Reported measurements

[lab-measured] LiH (deuteride ion, one-dimensional semi-infinite model, for D, 672 to 823 K): activation energy of diffusion = 22.1 kcal/mol
[lab-measured] Al (for Al): activation energy of diffusion = 30.6 kcal/mol
[lab-measured] ZrO2 (monoclinic, spheres, 300 Torr oxygen, for O): activation energy of diffusion = 56 kcal/mol
[lab-measured] Fe0.9309Si0.0691 (14C tracer, for C, 773 to 1073 K): activation energy of diffusion = 29.3 kcal/mol
[lab-measured] Zr (apparent, interdiffusion at pure Zr limit, approximate, Zr contains 2 at.% Hf, for Nb, 1718 to 1963 K): activation energy of diffusion = 50 kcal/mol
[lab-measured] CoO (lattice diffusion, for Co): activation energy of diffusion = 38.4 kcal/mol
[lab-measured] ThO2 (Fm-3m, fluorite, high-energy (normal diffusion) stage, Kr-85m introduced by neutron irradiation or Tesla discharge, for Kr): activation energy of diffusion = 103 kcal/mol
[lab-measured] Pb0.95Tl0.05 (for Tl, 480 to 598 K): activation energy of diffusion = 23.89 kcal/mol
[lab-measured] Cr (polycrystal, for C): activation energy of diffusion = 26.5 kcal/mol
[lab-measured] Nb (true diffusion coefficient, free of surface effects, for H, 273 to 573 K): activation energy of diffusion = 2.445 kcal/mol
[lab-measured] Th (polycrystal, β, for Ni): activation energy of diffusion = 9.1 kcal/mol
[lab-measured] Au0.64Ni0.36 (polycrystal, for Ni): activation energy of diffusion = 49.1 kcal/mol
[lab-measured] Li (polycrystal, Li-6 tracer, for Li, 308 to 451 K): activation energy of diffusion = 12.6 kcal/mol
[lab-measured] Cu (polycrystal, for Au, 979 to 1283 K): activation energy of diffusion = 45.7 kcal/mol
[lab-measured] Ni (for S, 1073 to 1498 K): activation energy of diffusion = 52.3 kcal/mol
[lab-measured] Ti0.7Mo0.3 (polycrystal, for U, 1173 to 1673 K): activation energy of diffusion = 75 kcal/mol
[lab-measured] Cu (interdiffusion, zero Mn limit, for Mn, 1021 to 1203 K): activation energy of diffusion = 47.8 kcal/mol
[lab-measured] Fe0.6602Mn0.3398 (polycrystal, for Fe, 1263 to 1573 K): activation energy of diffusion = 66.1 kcal/mol
[lab-measured] Ni0.7845Mn0.1708Al0.0447 (for Mn): activation energy of diffusion = 66.9 kcal/mol
[lab-measured] Fe (polycrystal, α, paramagnetic, for Co, 1073 to 1177 K): activation energy of diffusion = 68.3 kcal/mol
[lab-measured] Fe (Fm-3m, γ (fcc), dilute, for H, 1173 to 1673 K): activation energy of diffusion = 9.95 kcal/mol
[lab-measured] Fe (α, chemical diffusion, solid solution range, for Mo, 1063 to 1458 K): activation energy of diffusion = 60 kcal/mol
[lab-measured] Ti (Im-3m, bcc, iodide Ti, purity >99.9%, for Cr, 1199 to 1466 K): activation energy of diffusion = 37.7 kcal/mol
[lab-measured] U (polycrystal, γ, for Ni, 1060 to 1312 K): activation energy of diffusion = 15.66 kcal/mol
[lab-measured] Be (polycrystal, for Nb, 1318 to 1513 K): activation energy of diffusion = 85.9 kcal/mol
[lab-measured] SiO2 (amorphous, vitreous silica, for Ar): activation energy of diffusion = 32.7 kcal/mol
[lab-measured] Sn (for Cd, in the basal plane, 463 to 498 K): activation energy of diffusion = 27.6 kcal/mol
[lab-measured] Pd0.6Ag0.4 (foil not annealed, for D): activation energy of diffusion = 6.4 kcal/mol
[lab-measured] Ta (Im-3m, bcc, low-temperature term of two-exponential fit, for Ta): activation energy of diffusion = 92.2 kcal/mol
[lab-measured] Sn (I41/amd, β, for Sn, along c): activation energy of diffusion = 26 kcal/mol
[lab-measured] Ti (polycrystal, β, high-energy term of two-exponential fit, for Ni, 1203 to 1923 K): activation energy of diffusion = 60 kcal/mol
[lab-measured] CoO (for O): activation energy of diffusion = 95 kcal/mol